formula	unit cell (experimental)
Pt3Yb (Pm-3m, ordered Cu3Au type)	a = 4.045 Å
Rb6Sn2S7 (orthorhombic)	a = 9.982 Å, b = 13.45 Å, c = 15.2 Å
Ag42.9In43.6Eu13.5 (1/1 approximant, Tsai-type)	a = 15.69 Å
Na0.72B14.84 (orthorhombic NaB15 type)	a = 5.847 Å, b = 8.401 Å, c = 10.285 Å
NaUF6 (NaTaF6 type, face-centred cubic)	a = 8.608 Å
Be4Si2O7(OH)2 (bertrandite)	a = 15.31 Å, b = 8.73 Å, c = 4.58 Å
ReN0.4 (L'1)	a = 3.92 Å
Mn3Zn0.93N (polycrystal, antiperovskite, antiferromagnetic M_NTE phase, cubic subcell, 90 K)	a = 3.909 Å
EuBa2Cu3O7.1 (orthorhombic 123)	c = 11.704 Å
Ca2Mg5Si8O22(OH)2 (powder, tremolite, synthetic, possibly slightly Mg-rich)	a = 9.814 Å, b = 18.063 Å, c = 5.275 Å
Tl2Ba2CaCu2O8 (polycrystal, Tl-2212)	a = 3.855 Å, c = 29.31 Å
Cu2ZnSiS4 (orthorhombic, wurtzite-derived)	a = 7.435 Å
TbFe2Ge2 (I4/mmm, powder, ThCr2Si2 type)	a = 3.976 Å, c = 10.479 Å
PrSeF (P4/nmm, PbFCl type)	a = 4.05 Å, c = 7.13 Å
Ti3SiC2 (P63/mmc)	a = 3.067 Å
LiRhGeO4 (spinel)	a = 8.39 Å